Values from experiment

Experiments find that ZnO (film, 6e+20 carriers per cm³, In-doped, spatial ALD at 200 C) has an electron mobility of 3 cm²/(V s). Experiment gives CdSe (P63mc, wurtzite, 300 K) an electron mobility of 720 cm²/(V s).